Values from experiment

compound & method & Grüneisen parameter \\
\hline
SiO2 (amorphous, 298 K) & experiment & 0.037 \\
NaCl (Fm-3m, NaCl structure, low-temperature limit (T to 0 K)) & experiment & 0.9 \\
Cd & experiment & 2.35 \\
Pb (from expansion, compressibility and specific heat) & experiment & 2.4 \\
KI & experiment & 1.58 \\
CaF2 (Fm-3m, fluorite) & experiment & 1.68 \\
SiO2 (amorphous, vitreous, from measured expansivity and heat capacity, 90 K) & experiment & -0.14 \\
TiO2 (P42/mnm, rutile, thermal, from Hill average bulk modulus, 298 K) & experiment & 1.72 \\